By experiment, one obtains for CuI (F-43m, zincblende (B3), 298 K) a unit cell of a = 6.04 Å.